Laboratory data

| composition | unit cell, measured |
|---|---|
| TmBa2Cu3O7 (orthorhombic) | c = 11.63 Å |
| NH4IO3 (I, cubic, 393 K) | a = 4.556 Å |
| Ce0.87Sm0.13O1.935 (Fm-3m, powder, fluorite) | a = 5.42 Å |
| K2PbCo(NO2)6 (J2_1 or related structure) | a = 10.4 Å |